Laboratory data

By experiment, one obtains for PtB1.1 (298 K) a microindentation hardness of 9.2 GPa.
Measurements on OsSi2 (load 1 N) yield a microindentation hardness of 14 GPa.
By experiment, one obtains for BN (hexagonal) a microindentation hardness of 2 GPa.
Measurements on Au (gold foil) yield a microindentation hardness of 0.29 GPa.